Laboratory data

## Ba0.4Sr0.6TiO3 (film, at 1 MHz, as-deposited film on LaAlO3, 300 K)
Measured results
static permittivity: 2960

## Al2O3 (sapphire, microwave frequency, along c, 297 K)
Measured results
static permittivity: 11.59

## Ca2LaTaO6 (ceramic, at microwave frequency)
Measured results
static permittivity: 23

## Pb0.92La0.08(Zr0.65Ti0.35)0.98O3 (film, 0.3 um grain size, on sapphire)
Measured results
static permittivity: 1800

## Al2O3 (R-3c, sapphire, along c, 298 K)
Measured results
static permittivity: 11.5

## BN (ceramic, at 1 MHz, pressed, 2.08 g/cm3, contains 6% B2O3)
Measured results
static permittivity: 4.08

## SiC (P63mc, wurtzite)
Measured results
static permittivity: 10.32

## BaTi0.4Ga0.3Nb0.3O3 (ceramic, at 4.7 GHz)
Measured results
static permittivity: 66

## LiTaO3 (in the basal plane)
Measured results
static permittivity: 51

## InSb (F-43m, zincblende)
Measured results
static permittivity: 17.4

## RbH2PO4 (tetragonal, small-signal, in the basal plane, 298 K)
Measured results
static permittivity: 35

## Ba3MgTa2O9 (ceramic, complex perovskite, at microwave frequency)
Measured results
static permittivity: 24

## K0.45Sr0.55Nb1.55O4.65 (composition is that of the melt, along c, 298 K)
Measured results
static permittivity: 430

## Mg2P2O7 (ceramic, α, microwave frequency)
Measured results
static permittivity: 6.1

## Bi0.73Ba0.27Fe0.69Zn0.02Ti0.29O3 (ceramic, perovskite, Mn-doped, poled, constant stress, 298 K)
Measured results
static permittivity: 570

## ZnS (cubic)
Measured results
static permittivity: 8.32